[experimental] Mg(UO2)2(PO4)2(H2O)8 (P4/mmm, meta-saleeite): unit cell = a = 7.22 Å, c = 17.73 Å
[experimental] Ni2RhS4 (spinel): unit cell = a = 9.6 Å
[experimental] U2N3 (P-3m1, β, La2O3 type): unit cell = a = 3.7 Å, c = 5.825 Å
[experimental] Si3N4 (P31c, α, along c): unit cell = c = 5.591 Å
[experimental] HgBa2Ca3Cu4O10 (P4/mmm, Hg-1234, tetragonal): unit cell = a = 3.854 Å, c = 19.006 Å
[experimental] LiNbO3: unit cell = a = 5.112 Å, c = 13.816 Å
[experimental] Fe1.1Te (P4/nmm, PbO type (B10)): unit cell = a = 3.823 Å, c = 6.277 Å
[experimental] Rb3Sb (P63/mmc, Na3As type): unit cell = a = 6.28 Å
[experimental] FePO4 (orthorhombic Cmcm): unit cell = a = 5.227 Å, b = 7.77 Å, c = 6.322 Å
[experimental] Ca4Al6O12(SO4) (yeelimite): unit cell = a = 13.03 Å, c = 9.16 Å
[experimental] Pr3Ba4Na3(PO4)6F2 (P63/m, apatite): unit cell = a = 9.813 Å, c = 7.3 Å
[experimental] NaNO2 (orthorhombic): unit cell = a = 3.57 Å, b = 5.578 Å, c = 5.39 Å
[experimental] Kr (Fm-3m, fcc, 92 K): unit cell = a = 5.71 Å
[experimental] LiFePO4 (powder, olivine): unit cell = b = 6.005 Å
[experimental] Hg3Se2HfCl6 (monoclinic): unit cell = a = 13.095 Å, b = 7.499 Å, c = 6.627 Å
[experimental] ThIr4B4 (P42/n, NdCo4B4 type): unit cell = a = 7.668 Å, c = 3.972 Å
[experimental] Sr (P63/mmc, β, hcp, high-temperature phase, stable 506-813 K): unit cell = a = 4.32 Å, c = 7.06 Å
[experimental] Cu2S (hexagonal (high chalcocite)): unit cell = a = 3.961 Å, c = 6.722 Å
[experimental] TaCl5 (monoclinic): unit cell = a = 18.3 Å, b = 17.98 Å, c = 5.888 Å
[experimental] ZnS (F-43m, zincblende, 298 K): unit cell = a = 5.423 Å
[experimental] Mn2Sb (P4/nmm, C38 type): unit cell = a = 4.09 Å, c = 6.57 Å
[experimental] TbNi4Au (F-43m, MgSnCu4 type): unit cell = a = 7.094 Å
[experimental] GdSi2 (orthorhombic, distorted ThSi2 type): unit cell = a = 4.09 Å, b = 4.01 Å, c = 13.44 Å
[experimental] Tb2TeO6 (hexagonal): unit cell = a = 10.54 Å, c = 10.02 Å